Measured properties

[measured] Ce3Co11B4 (6i site, for Co, 1.4 K): hyperfine field = 3.34 T
[measured] FeGe (P6/mmm, hexagonal B35, for Fe, 79 K): hyperfine field = 15.5 T
[measured] Fe5Sn3 (hexagonal, 2(d) site, first component, for Fe, 297 K): hyperfine field = 23.1 T
[measured] ZrFe2 (Laves phase, Fe sites magnetised along hard direction, 70°32′ from field-gradient axis, for Fe, 4 K): hyperfine field = 22.3 T
[measured] Sm3Fe24Cr5 (Fe site type 5, for Fe, 4.2 K): hyperfine field = 12.1 T
[measured] Fe3Si (site A, component in multiphase sample, possibly amorphous, for Fe): hyperfine field = 20 T
[measured] Lu3Fe5O12 (garnet, octahedral B site, for Fe): hyperfine field = 54.6 T
[measured] Fe (dilute impurity in iron host, for Ga): hyperfine field = 9.4 T
[measured] Sr0.7Nd0.3Fe10.7Co0.3O19 (P63/mmc, powder, magnetoplumbite, 12k site, nominal Fe-deficient composition, for Fe, 298 K): hyperfine field = 41.7 T
[measured] Fe (at dilute iodine impurity nuclei implanted in iron, for I, 4.2 K): hyperfine field = 117.2 T
[measured] LaFeO3 (powder, minor second phase in La-doped NiCuZn ferrite, x=0.15, for Fe, 298 K): hyperfine field = 52.56 T
[measured] Fe (well below the Curie point, for Fe): hyperfine field = 33 T
[measured] Fe2O3 (hematite, bulk (coarse-grained) value, for Fe, 298 K): hyperfine field = 52 T
[measured] CuFe2S3 (orthorhombic (cubanite), tetrahedral Fe2.5+, for Fe, 298 K): hyperfine field = 33.1 T
[measured] Yb2Cu2O5 (powder, average of two Yb sites, for Yb, 13 K): hyperfine field = 50 T
[measured] Gd2Fe14B (4f site, for Gd, 120 K): hyperfine field = 15.8 T
[measured] Fe3O4 (dilute 99Ru impurity, octahedral B site, for Ru, 10 K): hyperfine field = 16 T
[measured] Fe8O8(OH)6SO4 (powder, schwertmannite, maximum probability, other of two sextet distributions, for Fe, 4.2 K): hyperfine field = 45 T
[measured] CuFeS2 (powder, chalcopyrite, in flotation concentrate, for Fe, 300 K): hyperfine field = 35.5 T
[measured] GdCo12B6 (Co in domain-wall centre, for Co, 4.2 K): hyperfine field = 2.03 T
[measured] Fe3O4 (magnetite, octahedral Fe(II)Fe(III) site, for Fe, 140 K): hyperfine field = 47.4 T
[measured] GdCo4B (2c site, for Co, 4.2 K): hyperfine field = 7.3 T
[measured] Fe (dilute impurity in iron host, for Tc): hyperfine field = 31.7 T
[measured] Fe2O3 (R-3c, powder, hematite, formed in oxidized basalt, for Fe): hyperfine field = 51.6 T
[measured] Fe (Fe0 component of multiphase Fe-Si sample, for Fe, 298 K): hyperfine field = 32.8 T
[measured] Fe2B (polycrystal, phase in multiphase ribbon annealed at 700 C, for Fe, 298 K): hyperfine field = 22 T
[measured] Pt0.03Co0.97 (at 195Pt nucleus, field negative, for Pt, 4.2 K): hyperfine field = 86 T
[measured] Fe (at dilute Y impurity in Fe host; field sign negative, for Y): hyperfine field = 28.6 T
[measured] Gd3Fe28Cr1 (Fe site type 3, for Fe, 4.2 K): hyperfine field = 27.8 T
[measured] LuFeO3 (orthorhombic perovskite, for Fe, 298 K): hyperfine field = 48.9 T
[measured] BaFeO3 (Pm-3m, cubic perovskite, for Fe, 77 K): hyperfine field = 22.1 T
[measured] FePd (disordered alloy, for Fe, 298 K): hyperfine field = 32 T